Measured properties

As measured, Rb (measured at about half the Debye temperature) is found to have a Debye temperature of 56 K.
Ag (Fm-3m, fcc, 298 K) was studied experimentally, and its Debye temperature equals 215 K.